As2S3 | experimental | band gap 2.7 eV
Ga2O3 (film, approximate) | experimental | band gap 4.9 eV
HgEuGeS4 (orthorhombic) | experimental | band gap 2.0 eV
CuGaS2 (direct) | experimental | band gap 2.4 eV
SiC (P63mc, 4H, indirect, exciton energy gap (exciton binding energy not added), low temperature, optical absorption and luminescence) | experimental | band gap 3.3 eV
CsCdTbSe3 ((010) face) | experimental | band gap 2.7 eV
ZnTe (direct, 0 K) | experimental | band gap 2.4 eV
Ag2Ga2SiS6 (α, tetragonal) | experimental | band gap 2.4 eV
AlAs (F-43m, zincblende, indirect) | experimental | band gap 2.2 eV
ZnS | experimental | band gap 3.8 eV
Si (indirect, at low temperature) | experimental | band gap 1.2 eV
Hg0.8Cd0.2Te (n-type, 77 K) | experimental | band gap 0.1 eV
InN (approximate value) | experimental | band gap 0.7 eV
SiC (4H) | experimental | band gap 3.3 eV
BN (298 K) | experimental | band gap 5.9 eV
GaAs (direct, 300 K) | experimental | band gap 1.4 eV
CuGaSe2 (chalcopyrite, 298 K) | experimental | band gap 1.6 eV
HgTlS2 (tetragonal, compound not found in later study) | experimental | band gap 1.3 eV
Cu2O (liquid-helium temperature where available) | experimental | band gap 2.2 eV
SnS2 | experimental | band gap 2.3 eV
Sb2Te3 | experimental | band gap 0.2 eV
Cu2ZnSiS4 (α, orthorhombic) | experimental | band gap 3.0 eV
SiC (F-43m, 3C, 77 K) | experimental | band gap 2.4 eV
LaAlO3 (perovskite, d-state bandgap) | experimental | band gap 5.6 eV